Experimental results

- Li (273 K): thermal conductivity (lab-measured) 82 W/(m K)